composition & method & unit cell \\
\hline
Nb0.55Ti0.45 (cubic, arc-melted, annealed 600-750 C) & experiment & a = 3.28 Å \\
Te (P3121, A8, 293 K) & experiment & a = 4.457 Å, c = 5.929 Å \\
ZnTe (sphalerite) & experiment & a = 6.104 Å \\
CaZrO3 (orthorhombic perovskite) & experiment & a = 5.587 Å, b = 8.008 Å, c = 5.758 Å \\
CsSH (Pm-3m, CsCl type (B2)) & experiment & a = 4.3 Å \\
Pm (hexagonal) & experiment & a = 3.65 Å \\
Eu2(SO4)3(H2O)8 (alternative cell setting with beta 118.3 deg) & experiment & a = 20.3 Å, b = 6.76 Å, c = 13.53 Å \\
HoH3 (hexagonal, metal-sublattice pseudo-cell, H/M 2.9-3.0) & experiment & a = 3.642 Å \\
ZrO2 (cubic) & experiment & a = 5.09 Å \\
MnSb2O4 (P42/mbc, Pb3O4 type) & experiment & c = 6 Å \\
Cs2NaDyCl6 (Fm-3m, elpasolite (cubic K2NaAlF6 type)) & experiment & a = 10.743 Å \\
(NH4)2In2Ge2Se8 & experiment & a = 7.642 Å, b = 12.47 Å, c = 18.222 Å \\
NaI (Fm-3m, rock-salt) & experiment & a = 6.5 Å \\
NiNb2O6 (columbite type) & experiment & a = 14.032 Å, b = 5.687 Å, c = 5.033 Å \\
CeSeF (P4/nmm, PbFCl type) & experiment & a = 4.09 Å, c = 7.15 Å \\
Cu2CdSiS4 (low-temperature, orthorhombic) & experiment & b = 6.486 Å \\
Ta0.6Rh0.4 (P42/mnm, sigma, composition approximate, quenched from 1000 C) & experiment & a = 9.754 Å, c = 5.058 Å \\
Be4Si2O7(OH)2 (bertrandite) & experiment & a = 15.22 Å, b = 8.69 Å, c = 4.54 Å \\
TiTe2 (P-3m1) & experiment & a = 3.773 Å \\
Tl2LiGaF6 (R-3m, 12L elpasolite, Cs2NaCrF6 type, metastable high-pressure form) & experiment & a = 5.921 Å, c = 28.77 Å \\
CeCo4B (P6/mmm, CeCo4B type, 298 K) & experiment & a = 5.011 Å \\
EuTb2S4 (CaFe2O4 type) & experiment & a = 11.878 Å, b = 14.305 Å, c = 3.997 Å \\
PrBa2Cu2.85Co0.15O7 (ceramic, oxygen content 7-δ) & experiment & a = 3.914 Å, b = 3.919 Å, c = 11.727 Å \\
CuBi2(VO4)O2 (namibite) & experiment & a = 11.864 Å, c = 7.491 Å \\